Values from experiment

## W (298 K)
Experimental results
cohesive energy: 8.67 eV per atom

## Ag
Experimental results
cohesive energy: 2.993 eV per atom

## Ge (heat of sublimation at 298 K, 298 K)
Experimental results
cohesive energy: 3.88 eV per atom

## Ag (sublimation energy)
Experimental results
cohesive energy: 3 eV per atom